Task: give the experimental result for CsI (polycrystal, cubic, polycrystal average from single-crystal data, 293 K).
Answer: Young's modulus 18 GPa

Task: give the experimental result for SiC (CVD, 99.9995% pure).
Answer: Young's modulus 434 GPa

Task: give the experimental result for LaPdBi (polycrystal, half-Heusler, spark plasma sintered).
Answer: Young's modulus 83 GPa

Task: give the experimental result for Pd (99.85% Pd, in tension).
Answer: Young's modulus 112 GPa